| composition | refractive index, measured |
|---|---|
| PbMoO4 (at 671 nm, wulfenite, along c) | 2.28 |
| BeO | 1.719 |
| ZnSe (at 15000 nm, Irtran 4 material, 293 K) | 2.37 |
| Ca1.024Mg0.626Fe0.330Mn0.022(CO3)2 (at 589 nm, ankerite, along c) | 1.515 |
| Cu (at 650 nm, bulk copper) | 0.1074 |
| Fe2Si4O10(OH)2 (C2/m, at 589 nm, ferripyrophyllite, greatest principal value) | 1.686 |
| K2ZrSi2O7 (at 589 nm, khibinskite, greatest principal value) | 1.715 |
| SiO2 (amorphous, film, at 633 nm, ion-assisted sputtering, 300 V assist beam) | 1.476 |
| Er2GeO5 (at 589 nm, least principal value) | 1.894 |
| NaCl (at 589 nm) | 1.53 |
| Al2SiO4F2 (at 589 nm, topaz, middle principal value) | 1.611 |
| KMgF3 (at 589 nm) | 1.392 |